Laboratory data

VN1.00 (Fm-3m, B1 (NaCl)) was studied experimentally, and its superconducting temperature equals 8.9 K.

As measured, ErBa2Cu3O7 (ceramic, oxygen content 7-delta, delta not stated; 90% dense) is found to have a superconducting temperature of 92 K.

HgBa2CuO4 (P4/mmm, Hg-1201, with excess oxygen delta) was studied experimentally, and its superconducting temperature equals 94 K.

LaOFe0.9Co0.1As (approximate value) was studied experimentally, and its superconducting temperature equals 10 K.